Values from experiment

| formula | superconducting temperature [K], experimental |
|---|---|
| YBa2Cu3O7 (polycrystal, oxygen content nominal, 7-δ) | 92 |
| AuSn (P63/mmc, B8_1) | 1.25 |
| Ta (Im-3m, bcc, W type) | 4.5 |
| Rh0.34Zr0.66 | 8.2 |